N5Sb2F11 (terminal bond of the N5+ ion, for N-N) | experimental | bond length 1.11 Å
BaCd(PO3)4 (polymetaphosphate, mean over all PO4 tetrahedra, for P-O) | experimental | bond length 1.536 Å
Li2ZnSb (F-43m, CuHg2Ti type, Zn/Li disordered on two sites, for Li-Sb) | experimental | bond length 2.8 Å
CsCuCl3 (distorted CsNiCl3 type, shortest bonds of distorted octahedron, for Cu-Cl) | experimental | bond length 2.28 Å
Li3AuO3 (P42/mnm, powder, for Au-O) | experimental | bond length 2.08 Å
K2UF6 (P-62m, β1, unshared F, for U-F) | experimental | bond length 2.22 Å
KCrF3 (tetragonal distorted perovskite, for Cr-F) | experimental | bond length 2 Å
Na8Si46 (Pm-3n, powder, type I clathrate, for Si-Si) | experimental | bond length 2.37 Å
CuAl6(OH)8(PO4)4(H2O)4 (turquoise, to OH, two of four square-planar bonds, for Cu-O) | experimental | bond length 1.92 Å
AgO (monoclinic, Ag(I)-O, two collinear bonds, for Ag-O) | experimental | bond length 2.18 Å
NiBr2(H2O)2 (for Ni-Br) | experimental | bond length 2.6 Å
Al (fcc, for Al-Al, 293 K) | experimental | bond length 2.862 Å